composition, source, solid solubility [per cm³]
"Si (maximum, for B)", lab-measured, 6e+20
"InAs (co-doping, Zn/Se = 3:1, for Zn + Se, 973 K)", lab-measured, 1.9e+20
Si (for Ni), lab-measured, 8e+17
Si (for Au), lab-measured, 2e+17
"Si (at melting point of Si, equilibrium, extrapolated to zero zone velocity, for N)", lab-measured, 4.5e+15
"Si (for Cu, 873 K)", lab-measured, 4.3e+15
"SiC (maximum, doped during sublimation growth, for Ti)", lab-measured, 3.3e+17
"GaAs (film, approximate, vapour-phase epitaxy, for Fe, 1023 K)", lab-measured, 2e+17
"Si (some tabulated values extrapolated from lower temperatures, for Fe, 1473 K)", lab-measured, 2e+16
"Si (maximum, for Al, 1473 K)", lab-measured, 2e+19
"SiC (grown under 35 atm N2, for N, 2723 K)", lab-measured, 2.6e+20
"Si (interstitial sites, for Cu, 773 K)", lab-measured, 1.2e+14
"Si (electrically active Ti, for Ti, 1373 K)", lab-measured, 4e+13
"SiC (maximum, doped during sublimation growth, for Mo)", lab-measured, 3.5e+17
"SiC (P63mc, 6H, maximum, above 2500 C, for Sb)", lab-measured, 8e+16
"Ge (maximum, for O, 1210 K)", lab-measured, 1.3e+18